Experimental results

| composition | linear thermal expansion coefficient [10⁻⁶/K], experimental |
|---|---|
| La (α, 298 K) | 4.9 |
| SiC (ceramic, 298 to 423 K) | 2.7 |
| Al2O3 (ceramic, 99.5% purity, 313 to 673 K) | 6.8 |
| B4C (above 500 C) | 6.3 |
| FeTe2 (along c, 400 K) | 7 |
| In (tetragonal, along a, 298 K) | 48.8 |
| NaI (20 K) | 4.9 |
| CaWO4 (I41/a, scheelite, along c, 293 to 1293 K) | 21.5 |
| CaF2 (298 to 573 K) | 22.3 |
| H2O (ice, 263 K) | 54 |
| C (polycrystal, pyrolytic graphite, parallel to deposition surface, in the basal plane, 293 to 473 K) | -0.8 |
| CeC2 (298 K) | 10.8 |
| FePO4 (quartz type, 973 to 1473 K) | -5 |
| ZrO2 (monoclinic, along a, 300 to 777 K) | 7.5 |
| V (Im-3m, bcc, 286 to 1373 K) | 10.9 |
| Mo (bcc, 273 to 293 K) | 5.35 |